Experimental results

Experiment gives CaMgSi2O6 (diopside, QFM oxygen buffer, for Dy, in the basal plane) an activation energy of diffusion of 4.8 eV. Experiment gives SiC (with D0 = 1.8 cm2/s, for Al) an activation energy of diffusion of 4.9 eV. Experiment gives CdTe (effective diffusion coefficient, for In) an activation energy of diffusion of 1.1 eV. Experiments find that Cu (for Fe) has an activation energy of diffusion of 2.2 eV. Experiments find that Ag (for Ag) has an activation energy of diffusion of 2 eV. Experiment gives SiO2 (amorphous, film, proton, from ion drift mobility, for H) an activation energy of diffusion of 0.73 eV. Experiments find that ZnSe (for Li, 1223 to 1253 K) has an activation energy of diffusion of 0.49 eV. Experiments find that Si (neutral-defect term of the doping-dependent diffusivity, for P) has an activation energy of diffusion of 3.7 eV. Experiments find that PbSe (for Pb, 773 to 1073 K) has an activation energy of diffusion of 0.83 eV. Experiment gives Si (intrinsic doping conditions, for As) an activation energy of diffusion of 4.1 eV. Experiments find that Cu (tracer, for Au, 1023 to 1273 K) has an activation energy of diffusion of 1.9 eV. Experiment gives Xe (solid, for Xe) an activation energy of diffusion of 0.32 eV. Experiments find that Si (interstitial Fe, from FeB re-pairing kinetics, for Fe) has an activation energy of diffusion of 0.68 eV. Experiment gives ZnSe (for Cr) an activation energy of diffusion of 2.3 eV. Experiments find that Pr (bcc, for Au) has an activation energy of diffusion of 0.87 eV. Experiment gives Hf (α, for C, 1373 to 2013 K) an activation energy of diffusion of 3.2 eV. Experiment gives Ge (for B, 1033 to 1123 K) an activation energy of diffusion of 4.5 eV. Experiment gives Mg2SiO4 (for O, 1573 to 1873 K) an activation energy of diffusion of 3 eV. Experiments find that Cu3CS2 (chemical diffusion coefficient, for Cu, 250 to 450 K) has an activation energy of diffusion of 0.15 eV. Experiments find that CdTe (for Au) has an activation energy of diffusion of 1.7 eV. Experiment gives SiO2 (amorphous, for Cu, 696 K) an activation energy of diffusion of 1.2 eV. Experiments find that Si (for P, 1403 to 1678 K) has an activation energy of diffusion of 3.3 eV. Experiment gives NbH0.78 (Fe-doped, from residence times in cage model, for H) an activation energy of diffusion of 0.24 eV. Experiments find that As2S3 (amorphous, bulk part of profile, beyond 30 um depth, for Ag, 403 to 467 K) has an activation energy of diffusion of 0.8 eV.